Researchers measured Ag (ideal resistivity, 77 K) and found that its resistivity is 0.27 μΩ cm.
When Na (ideally pure element, intrinsic part, 80 K) is measured, the resistivity is 0.81 μΩ cm.